{"formula": "Lu (4d3/2, for Lu)", "source": "experimental", "core-level binding energy [eV]": 205}
{"formula": "K2PtCl6 (2p3/2, charging-corrected, relative to vacuum, for K)", "source": "experimental", "core-level binding energy [eV]": 298.3}